{"formula": "OsF6 (orthorhombic)", "source": "lab-measured", "unit cell": "a = 9.59 Å, b = 8.75 Å, c = 5.04 Å"}
{"formula": "BaCl2(H2O)2 (monoclinic)", "source": "lab-measured", "unit cell": "a = 6.72 Å, b = 10.907 Å, c = 7.135 Å"}
{"formula": "UN0.70C0.30", "source": "lab-measured", "unit cell": "a = 4.915 Å"}
{"formula": "Zr (Im-3m, β, bcc, high-temperature phase, 867 C)", "source": "lab-measured", "unit cell": "a = 3.617 Å"}
{"formula": "La1.6Ba0.4CuO4 (tetragonal 214)", "source": "lab-measured", "unit cell": "a = 3.79 Å, c = 13.21 Å"}
{"formula": "CeCr2B6 (298 K)", "source": "lab-measured", "unit cell": "a = 6.56 Å, b = 8.318 Å, c = 3.102 Å"}
{"formula": "Mn (α, cI58, 298 K)", "source": "lab-measured", "unit cell": "a = 8.922 Å"}
{"formula": "PdO (powder, tetragonal, secondary phase in LaFe0.65Co0.3Pd0.05O3 catalyst)", "source": "lab-measured", "unit cell": "a = 3.028 Å, c = 5.348 Å"}
{"formula": "SrFe0.975S0.025O3 (Pm-3m, powder, cubic perovskite, oxygen-deficient (3-delta, delta not given), prepared in air, some carbonate present)", "source": "lab-measured", "unit cell": "a = 3.872 Å"}
{"formula": "NaLu(MoO4)2 (I41/a, scheelite)", "source": "lab-measured", "unit cell": "a = 5.149 Å, c = 11.19 Å"}
{"formula": "Ca2K2(SO4)3 (Ca langbeinite, P212121)", "source": "lab-measured", "unit cell": "a = 10.33 Å, b = 10.5 Å, c = 10.18 Å"}
{"formula": "Eu2SnS4 (orthorhombic, doubled cell, different axis setting)", "source": "lab-measured", "unit cell": "a = 15.24 Å, b = 8.88 Å, c = 11.3 Å"}